Experiments find that Ru (1000 K) has a resistivity of 28.6 μΩ cm.
Experiment gives Mo (Im-3m, bcc, limit for highest purity, annealed, 273 K) a resistivity of 5 μΩ cm.
Experiment gives Cu0.87Pd0.13 (solid solution) a resistivity of 12.16 μΩ cm.
Experiments find that TiSi2 (Fddd, C54) has a resistivity of 18 μΩ cm.
Experiment gives Cr (bulk) a resistivity of 12.9 μΩ cm.
Experiments find that Nd1.83Ce0.17CuO4 (in the basal plane, 300 K) has a resistivity of 500 μΩ cm.
Experiments find that Au (annealed) has a resistivity of 2.19 μΩ cm.
Experiments find that Mg (residual resistivity subtracted, 295 K) has a resistivity of 4.3 μΩ cm.
Experiment gives Dy (α, hexagonal, 300 K) a resistivity of 92.6 μΩ cm.
Experiment gives W (273 K) a resistivity of 5.1 μΩ cm.
Experiment gives La3S4 (cubic, 300 K) a resistivity of 350 μΩ cm.
Experiment gives Zn (solid at melting point, 692 K) a resistivity of 16.7 μΩ cm.
Experiments find that Ti5S (293 K) has a resistivity of 130 μΩ cm.
Experiments find that Cs (solid, near melting, 300 K) has a resistivity of 22.2 μΩ cm.
Experiments find that Y (P63/mmc, hcp, ideal resistivity, residual part subtracted, 295 K) has a resistivity of 58.5 μΩ cm.
Experiments find that Fe0.412Ni0.588 (100 K) has a resistivity of 7.73 μΩ cm.